Measurements on K2La2Sb2S9 yield an optical gap of 2.2 eV.
By experiment, one obtains for BiSCl (light polarised E parallel to c, along c) an optical gap of 1.89 eV.
By experiment, one obtains for TaON (film, anatase) an optical gap of 2.37 eV.
By experiment, one obtains for NiO (Fm-3m, film, NaCl structure, PLD film on quartz, UV-VIS/NIR absorption) an optical gap of 3.5 eV.